Measured properties

Task: give the experimental result for PbO (Pbcm, massicot, 298.15 K).
Answer: standard entropy 68.7 J/(mol K)

Task: give the experimental result for CdIn2S4 (Fd-3m, spinel, 298 K).
Answer: standard entropy 242.1 J/(mol K)

Q: What standard entropy has been measured for Rb (298 K)?
A: 77 J/(mol K).

Task: give the experimental result for PbS (298.15 K).
Answer: standard entropy 91.22 J/(mol K)

Q: What standard entropy has been measured for Ag2O (298 K)?
A: 122 J/(mol K).

Q: What standard entropy has been measured for ZnCr2O4 (spinel, normal spinel, includes magnetic entropy, 298 K)?
A: 128.6 J/(mol K).

Q: What standard entropy has been measured for SnI2 (monoclinic)?
A: 167 J/(mol K).

Task: give the experimental result for Be(OH)2 (298 K).
Answer: standard entropy 50.21 J/(mol K)